Laboratory data

According to lab measurements, Na4V2O7 has a melting point of 660 °C.
In the laboratory, SbIS shows a melting point of 400 °C.
In the laboratory, Be shows a melting point of 1284 °C.
According to lab measurements, CsI (Pm-3m, CsCl type) has a melting point of 627 °C.
In the laboratory, SiB6 (approximate) shows a melting point of 1950 °C.
According to lab measurements, As2O5 has a melting point of 700 °C.
In the laboratory, Yb3As4Se9 (congruent) shows a melting point of 880 °C.
According to lab measurements, TlF (Fmmm, orthorhombic) has a melting point of 327 °C.
In the laboratory, H2S2 shows a melting point of -89.8 °C.
According to lab measurements, FeBr3(H2O)6 has a melting point of 21 °C.
According to lab measurements, U3Si2 (P4/mbm, β, D5a) has a melting point of 1666 °C.
According to lab measurements, Fe3Al2(SiO4)3 (almandite garnet, fuses to a glassy mass) has a melting point of 1315 °C.
In the laboratory, BeSO4 shows a melting point of 1127 °C.
In the laboratory, AuSn (P63/mmc, NiAs type) shows a melting point of 418 °C.
In the laboratory, PSF2Br shows a melting point of -137 °C.
In the laboratory, RbCl shows a melting point of 714 °C.
In the laboratory, YB4 (congruent) shows a melting point of 2800 °C.
According to lab measurements, Ag (99.9% pure) has a melting point of 961 °C.
According to lab measurements, NH4PH2O2 has a melting point of 200 °C.
In the laboratory, RbFe(SeO4)2(H2O)12 (cubic) shows a melting point of 45 °C.
According to lab measurements, Li2WO4 has a melting point of 740 °C.
In the laboratory, Na2C2 (approximate) shows a melting point of 700 °C.
In the laboratory, AgNO3 shows a melting point of 206 °C.
According to lab measurements, K3SmCl6 has a melting point of 732 °C.
According to lab measurements, NaHg2 has a melting point of 353 °C.
In the laboratory, AlN (P63mc, wurtzite, under about 100 atm nitrogen) shows a melting point of 3000 °C.
In the laboratory, CaZrO3 shows a melting point of 2320 °C.
In the laboratory, NiCl2 shows a melting point of 1031 °C.
According to lab measurements, Na5Gd9F32 (congruent) has a melting point of 1080 °C.
In the laboratory, NH2OH (solid) shows a melting point of 34 °C.
According to lab measurements, SiCl4 has a melting point of -68.74 °C.
In the laboratory, Pu2C3 (body-centred cubic, incongruent, peritectic decomposition) shows a melting point of 2050 °C.